Laboratory data

Q: What vacancy formation energy has been measured for Au (monovacancy, for Au)?
A: 0.96 eV.

Q: What vacancy formation energy has been measured for Pb (fcc, monovacancy)?
A: 0.54 eV.

Q: What vacancy formation energy has been measured for Fe3Al (DO3, for Fe)?
A: 1.2 eV.

Task: give the experimental result for Sn (average of experimental values).
Answer: vacancy formation energy 0.5 eV

Q: What vacancy formation energy has been measured for Pt?
A: 1.5 eV.

Task: give the experimental result for In.
Answer: vacancy formation energy 0.46 eV

Task: give the experimental result for Cu.
Answer: vacancy formation energy 1.3 eV

Q: What vacancy formation energy has been measured for Zn (monovacancy, trapping model analysis)?
A: 0.54 eV.